Experimental results

YBa2Cu3O7 (orthorhombic, oxygen-deficient, equilibrium in air, below about 600 C, for O) was studied experimentally, and its vacancy formation energy equals 0.66 eV.
Au (polycrystal) was studied experimentally, and its vacancy formation energy equals 1 eV.
Mo (monovacancy formation enthalpy) was studied experimentally, and its vacancy formation energy equals 3 eV.
Au was studied experimentally, and its vacancy formation energy equals 1 eV.